- TiB2 (P6/mmm, AlB2 type): unit cell (lab-measured) a = 3.03 Å, c = 3.23 Å
- MgSr (Pm-3m, CsCl type): unit cell (lab-measured) a = 3.908 Å
- TmInAu2 (Fm-3m, Heusler type, cubic cell doubled relative to CsCl cell, 298 K): unit cell (lab-measured) a = 6.856 Å
- CsCdGdSe3 (orthorhombic, 153 K): unit cell (lab-measured) a = 4.278 Å, b = 15.832 Å, c = 11.155 Å
- Mo2C (β, hP3): unit cell (lab-measured) a = 3.01 Å
- CaTlP3O9: unit cell (lab-measured) a = 7.471 Å, b = 12.52 Å, c = 9.913 Å
- C60 (fcc buckminsterfullerene): unit cell (lab-measured) a = 14.14 Å
- Pr (Im-3m, bcc, high-temperature form, above 798 C): unit cell (lab-measured) a = 4.13 Å
- W20O58 (long-term heating in vacuo): unit cell (lab-measured) a = 12.1 Å, b = 3.78 Å, c = 23.4 Å
- MgSO4(H2O)5 (pentahydrite): unit cell (lab-measured) a = 6.31 Å, b = 10.57 Å, c = 6.03 Å
- Cr2S3 (hexagonal): unit cell (lab-measured) a = 5.94 Å, c = 11.19 Å
- AgHgAsS3 (laffittite): unit cell (lab-measured) a = 7.732 Å, b = 11.285 Å, c = 6.643 Å
- (PbS)1.14(NbS2)2 (orthorhombic misfit layer, PbS sublattice): unit cell (lab-measured) a = 5.829 Å, b = 5.775 Å, c = 35.86 Å
- BaCdGeS4 (orthorhombic): unit cell (lab-measured) a = 21.285 Å, b = 21.691 Å, c = 12.786 Å
- Te (trigonal): unit cell (lab-measured) a = 4.46 Å
- MnS2 (cP12): unit cell (lab-measured) a = 6.09 Å
- ScNiB4 (298 K): unit cell (lab-measured) c = 3.272 Å
- KTmP4O12 (β): unit cell (lab-measured) a = 7.75 Å, b = 12.27 Å, c = 10.47 Å
- ZnGa2Te4 (tetragonal): unit cell (lab-measured) a = 5.925 Å
- NaAlSi3O8 (low-temperature triclinic albite, natural sample): unit cell (lab-measured) c = 7.17 Å
- Ca4Al2O7(H2O)19 (α1 polytype): unit cell (lab-measured) a = 5.77 Å, c = 64.08 Å
- In2Te3 (F-43m, α, cubic): unit cell (lab-measured) a = 18.4 Å
- Na2Pt(CN)4(H2O)3 (triclinic): unit cell (lab-measured) a = 15.43 Å, b = 9.05 Å, c = 7.34 Å
- UAl0.7Fe1.3 (P63/mmc, MgZn2 type (C14)): unit cell (lab-measured) a = 5.212 Å, c = 8.036 Å
- S (I-4, laminar sulfur S_omega2 (S_chi), tetragonal): unit cell (lab-measured) a = 4.58 Å, c = 16.32 Å
- AgZn (cubic): unit cell (lab-measured) a = 3.162 Å
- Ca1.75Sr1.5Cu0.75PtO6 (R-3c, Sr4PtO6 type, twinned crystal): unit cell (lab-measured) a = 9.442 Å, c = 11.125 Å
- Ti3Cu (tetragonal): unit cell (lab-measured) a = 4.127 Å, c = 3.588 Å
- Er2Ti2O7 (Fd-3m, pyrochlore): unit cell (lab-measured) a = 10.076 Å
- Sm3Rh4Sn13 (La3Rh4Sn13 type): unit cell (lab-measured) a = 9.656 Å
- Nb3B2 (P4/mbm, U3Si2 type): unit cell (lab-measured) a = 6.185 Å, c = 3.281 Å
- BaBi2Nb2O9: unit cell (lab-measured) c = 25.6 Å